Reported measurements

Researchers measured SiC (single-crystal shear modulus on the glide plane) and found that its shear modulus is 136 GPa.
When SiO2 (beta quartz) is measured, the shear modulus is 41.5 GPa.
Researchers measured MgO (Fm-3m, rock salt, Hill average of single-crystal elastic constants, 298 K) and found that its shear modulus is 131.04 GPa.
When Nb (293 K) is measured, the shear modulus is 37.3 GPa.